Q: What Curie-Weiss temperature has been measured for CoAl2O4 (spinel)?
A: -89 K.

Task: give the experimental result for FeS (NiAs type, high-temperature Curie-Weiss fit).
Answer: Curie-Weiss temperature -875 K

Q: What Curie-Weiss temperature has been measured for Pr3Ni?
A: -24 K.

Q: What Curie-Weiss temperature has been measured for MnVO3 (ilmenite type (MnVO3 I), Curie-Weiss fit above 100 K, sample not entirely pure)?
A: -430 K.

Task: give the experimental result for TbH2.88.
Answer: Curie-Weiss temperature -2 K

Q: What Curie-Weiss temperature has been measured for Rh2MnSb (tetragonally distorted Heusler)?
A: 312 K.

Task: give the experimental result for DyNi2B2C (along c).
Answer: Curie-Weiss temperature -3 K

Q: What Curie-Weiss temperature has been measured for CeRh4Sb9Sn3 (Im-3, filled skutterudite, fitted over 100-200 K)?
A: -13 K.

Task: give the experimental result for TbB4 (P4/mbm, along c).
Answer: Curie-Weiss temperature -48 K

Q: What Curie-Weiss temperature has been measured for Mn0.0404Cu0.9596 (slow-cooled solid solution)?
A: 34.2 K.

Q: What Curie-Weiss temperature has been measured for Mn(OH)2?
A: -56 K.

Q: What Curie-Weiss temperature has been measured for CeRu4Sn6 (high-temperature Curie-Weiss fit, field 0.4 T, along c)?
A: -395 K.

Task: give the experimental result for DyNiAl (Fe2P type).
Answer: Curie-Weiss temperature 30 K

Q: What Curie-Weiss temperature has been measured for Pr2NiGe3 (polycrystal, AlB2-derived hexagonal, fit above 50 K)?
A: -0.61 K.

Q: What Curie-Weiss temperature has been measured for Tb2Ti2O7 (Fd-3m, polycrystal, pyrochlore, approximate)?
A: -13 K.

Q: What Curie-Weiss temperature has been measured for FeF2?
A: -120 K.

Q: What Curie-Weiss temperature has been measured for DyCr4Al8 (I4/mmm, ThMn12 type)?
A: -5 K.

Task: give the experimental result for RbFeCl3 (fit above 85 K, in the basal plane).
Answer: Curie-Weiss temperature 10 K

Q: What Curie-Weiss temperature has been measured for UCu3.8Ga1.2 (P6/mmm, CaCu5 type, fit above 150 K)?
A: -30 K.

Q: What Curie-Weiss temperature has been measured for YFe6Ge6?
A: 108 K.

Task: give the experimental result for Er0.8Pr0.2 (polycrystal).
Answer: Curie-Weiss temperature 37.8 K

Task: give the experimental result for GdIn.
Answer: Curie-Weiss temperature -66 K

Task: give the experimental result for ErPdSb (F-43m, MgAgAs type).
Answer: Curie-Weiss temperature -1 K

Q: What Curie-Weiss temperature has been measured for Xe2MnF16?
A: -2 K.